Laboratory data

When Zr(Cr0.4Fe0.6)2 (P63/mmc, powder, C14, as-cast) is measured, the unit cell is a = 5.016 Å, c = 8.218 Å.
When CoSb (P63/mmc, NiAs type) is measured, the unit cell is c = 5.193 Å.
Researchers measured MnP (oP8) and found that its unit cell is a = 5.91 Å.
When RbSb (orthorhombic) is measured, the unit cell is a = 7.315 Å, b = 7.197 Å, c = 12.815 Å.